Task: give the experimental result for Mn2Co3Ge (P63/mmc, λ1, MgZn2 type).
Answer: unit cell a = 4.803 Å, c = 7.739 Å

Q: What unit cell has been measured for BaRbPO4 (β-K2SO4 type)?
A: a = 7.812 Å, b = 5.74 Å, c = 10.056 Å.

Q: What unit cell has been measured for Er3CrS6 (orthorhombic)?
A: a = 13.12 Å, b = 16.37 Å, c = 3.64 Å.

Q: What unit cell has been measured for Ru0.5Ni0.5Sb3 (Im-3, skutterudite)?
A: a = 9.178 Å.

Task: give the experimental result for Cu2MnGeS4 (orthorhombic).
Answer: unit cell a = 7.616 Å

Task: give the experimental result for MgO (Fm-3m, rock-salt, along [001]).
Answer: unit cell a = 4.213 Å

Task: give the experimental result for PuIn3 (Pm-3m, Cu3Au type).
Answer: unit cell a = 4.61 Å

Task: give the experimental result for NH4VO3 (orthorhombic).
Answer: unit cell a = 4.902 Å, b = 11.79 Å, c = 5.827 Å

Q: What unit cell has been measured for Ca2Al4Si12O32(H2O)10 (goosecreekite)?
A: b = 17.56 Å, c = 7.35 Å.

Task: give the experimental result for Li5TiP3 (cubic).
Answer: unit cell a = 5.97 Å

Task: give the experimental result for Ca2SiO4 (powder, α'H, 1523 K).
Answer: unit cell a = 6.871 Å, b = 5.601 Å, c = 9.556 Å

Task: give the experimental result for ScOBr (FeOCl type).
Answer: unit cell a = 3.551 Å, b = 3.954 Å, c = 8.7 Å

Task: give the experimental result for Gd3Ga5O12 (cubic).
Answer: unit cell a = 12.383 Å

Task: give the experimental result for Na2Co2TeO6 (light pastel sample).
Answer: unit cell a = 5.289 Å, c = 11.215 Å

Task: give the experimental result for Ti2B5 (hexagonal).
Answer: unit cell a = 2.98 Å, c = 13.98 Å

Q: What unit cell has been measured for Cs2B18O28 (P4122, powder, γ, high-temperature polymorph, above 316 K)?
A: a = 8.776 Å, c = 15.949 Å.

Q: What unit cell has been measured for (NH4)2CuBr4(H2O)2 (tetragonal)?
A: c = 8.41 Å.

Q: What unit cell has been measured for Rb2Nb6TiO18 (P-3m1, powder)?
A: a = 7.529 Å, c = 8.194 Å.

Q: What unit cell has been measured for Al2O3 (R-3c, sapphire (corundum, α), 295.65 K)?
A: a = 4.759 Å, c = 12.992 Å.

Q: What unit cell has been measured for La (Fm-3m, powder, fcc, minority phase in V-Fe-Ti-Cr-La alloy, 3 at% La, 298 K)?
A: a = 5.291 Å.

Task: give the experimental result for Pr0.33TaO3 (orthorhombic perovskite).
Answer: unit cell a = 3.91 Å, b = 3.92 Å, c = 7.78 Å

Q: What unit cell has been measured for Ga2Te3 (film, face-centred cubic, 298 K)?
A: a = 5.886 Å.

Task: give the experimental result for Rb (Im-3m, bcc, 88 K).
Answer: unit cell a = 5.6 Å

Task: give the experimental result for ZnO (film, c-oriented sputtered film on quartz, annealed at 400 C in nitrogen and 500 C in oxygen).
Answer: unit cell c = 5.21 Å

Task: give the experimental result for CoK6S4 (P63mc, Na6ZnO4 type).
Answer: unit cell a = 9.787 Å, c = 7.614 Å

Task: give the experimental result for Nb3Al (Pm-3n, A15, recovered from 6 GPa and 1830 C, multiphase product).
Answer: unit cell a = 5.187 Å

Q: What unit cell has been measured for DyB66 (Fm-3c, YB66 type, metal-rich sample)?
A: a = 23.466 Å.

Task: give the experimental result for K2Co3(P2O7)2(H2O)2 (P21/a setting).
Answer: unit cell a = 9.229 Å, b = 8.11 Å, c = 9.122 Å

Q: What unit cell has been measured for CeSi2 (I41/amd, ThSi2 type)?
A: a = 4.175 Å.

Q: What unit cell has been measured for NdCo2B2 (I4/mmm, polycrystal, body-centred tetragonal)?
A: a = 3.592 Å, c = 9.846 Å.

Q: What unit cell has been measured for La0.9Eu0.05Y0.05BO3 (powder, aragonite)?
A: a = 5.853 Å, b = 8.209 Å, c = 5.093 Å.

Task: give the experimental result for AlN (film, cubic (c-AlN), strained film on MgO(100), 150 mJ, grown at 650 C).
Answer: unit cell a = 3.955 Å